Measurements on LaAu2Si2 (I4/mmm, powder, ThCr2Si2 type) yield a unit cell of a = 4.337 Å, c = 10.18 Å.

Measurements on P4O10 (R3c) yield a unit cell of a = 10.29 Å, c = 13.35 Å.